Values from experiment

BN (c-BN) was studied experimentally, and its pressure derivative of the bulk modulus equals 3.85.
C (Fd-3m, diamond, adiabatic) was studied experimentally, and its pressure derivative of the bulk modulus equals 4.
NaF (villiaumite) was studied experimentally, and its pressure derivative of the bulk modulus equals 4.4.
As measured, MgO (periclase, isothermal) is found to have a pressure derivative of the bulk modulus of 4.
SrO was studied experimentally, and its pressure derivative of the bulk modulus equals 5.1.
As measured, Sb is found to have a pressure derivative of the bulk modulus of 4.3.
CsBr (isothermal pressure derivative of adiabatic modulus, 298 K) was studied experimentally, and its pressure derivative of the bulk modulus equals 5.39.
Mg2SiO4 (spinel, isothermal) was studied experimentally, and its pressure derivative of the bulk modulus equals 4.1.